Reported measurements

formula, source, magnetic order
PrNi4B, experimental, ferromagnetic
"CsFeF4 (powder, α, 4.2 K)", experimental, antiferromagnetic
Sr8Fe3N8 (monoclinic Sr8[FeN3]2[FeN2]), experimental, antiferromagnetic
Ho0.15Ca0.85MnO3 (polycrystal), experimental, antiferromagnetic
GdAuSn, experimental, antiferromagnetic
"CeCd (CsCl type, structurally transformed above Curie temperature)", experimental, ferromagnetic
"Na2IrO3 (honeycomb, zigzag order)", experimental, antiferromagnetic
"UPt0.9Sn1.1 (P-62m, hexagonal Fe2P type)", experimental, ferromagnetic
V2O3 (low-temperature phase of lower symmetry), experimental, antiferromagnetic
La0.5Ca0.5MnO3 (charge-ordered state), experimental, antiferromagnetic
U2Ni2SnH2.4, experimental, antiferromagnetic
"Fe2SiO4 (Pnma, olivine (fayalite), collinear, partially canted at lower temperature)", experimental, antiferromagnetic
"BiFeO3 (powder, G-type with long-wavelength incommensurate modulation)", experimental, antiferromagnetic
"ErBa2Cu3O7 (rare-earth sublattice, superconducting, slightly oxygen-deficient)", experimental, antiferromagnetic
"ErNiC2 (Amm2, CeNiC2 type)", experimental, antiferromagnetic
"Au2Mn (I4/mmm, polycrystal, tetragonal, helical, moments normal to c)", experimental, antiferromagnetic
FeOF, experimental, antiferromagnetic
LuMnO3, experimental, antiferromagnetic
"Er (conical: ferromagnetic c-axis component, helical basal-plane component)", experimental, ferromagnetic
Ho2Fe14BH5.4, experimental, ferrimagnetic
Tb6Gd10Fe80Co4 (film), experimental, ferrimagnetic
"Ba3NbFe3Si2O14 (langasite, helical, 120° in-plane triangles)", experimental, antiferromagnetic
"Fe2TiO4 (Fd-3m, inverse spinel, weakly ferrimagnetic)", experimental, ferrimagnetic
"Fe (Fm-3m, fcc, precipitates in copper matrix)", experimental, antiferromagnetic
BaNi2(PO4)2, experimental, antiferromagnetic
K2ReCl6, experimental, antiferromagnetic
Co2TiSi, experimental, ferromagnetic
CuCr2O4 (I-42d), experimental, ferrimagnetic
"Sr2Fe2O5 (Imma, brownmillerite, G-type)", experimental, antiferromagnetic
"Mn(ReO4)2 (P-3m1, powder)", experimental, antiferromagnetic
"Co3B (Pnma, Fe3C type)", experimental, ferromagnetic
La0.5Ba0.5CoO3 (disordered perovskite), experimental, ferromagnetic